Experimental results

## CaSO4(H2O)2 (C2/c, gypsum, fine-grained natural sample)
Experimental results
density: 2.3 g/cm³

## ThB4 (P4/mbm, tetragonal, D1e type, calculated from X-ray cell)
Experimental results
density: 8.45 g/cm³

## ZnSb (300 K)
Experimental results
density: 6.33 g/cm³

## Tl6PbI10 (P-62c)
Experimental results
density: 6.87 g/cm³

## CI4 (P-43m, cubic)
Experimental results
density: 4.32 g/cm³

## In2O
Experimental results
density: 6.99 g/cm³

## TlBr (cubic, 298 K)
Experimental results
density: 7.4529 g/cm³

## Lu3Al5O12 (garnet, Pr-doped)
Experimental results
density: 6.7 g/cm³

## LuAlO3 (perovskite, Ce-activated)
Experimental results
density: 8.3 g/cm³

## MgF2 (P42/mnm, sellaite, given as specific gravity)
Experimental results
density: 3.15 g/cm³

## LiF (W-doped scintillator)
Experimental results
density: 2.64 g/cm³

## Sr(OH)2(H2O)8 (tetragonal)
Experimental results
density: 1.9 g/cm³

## K2S2O6
Experimental results
density: 2.27 g/cm³

## NaAl(SO4)2 (C2/m, monoclinic)
Experimental results
density: 2.85 g/cm³

## Cu (ccp, 293 K)
Experimental results
density: 8.94 g/cm³

## K2Cd(CN)4
Experimental results
density: 1.85 g/cm³

## Ca2MgSi2O7 (tetragonal)
Experimental results
density: 2.94 g/cm³

## MoSi2 (α)
Experimental results
density: 6.27 g/cm³

## MgAl2O4 (Fd-3m, ceramic, spinel, optical grade)
Experimental results
density: 3.58 g/cm³

## (H2GaNH2)3 (monoclinic, 106 K)
Experimental results
density: 2.361 g/cm³

## KAl3(OH)6(SO4)2 (alunite, specific gravity)
Experimental results
density: 2.6 g/cm³

## CuSO4(H2O)5 (298 K)
Experimental results
density: 2.281 g/cm³

## BaZnGeSe4 (orthorhombic, calculated from X-ray cell)
Experimental results
density: 4.897 g/cm³

## Pb26Ag10Cu24Cl62(OH)48(H2O)3 (boleite)
Experimental results
density: 5.05 g/cm³